Measured properties

Al9FeNi (P21/c, monoclinic T phase) by measurement -> density 3.4 g/cm³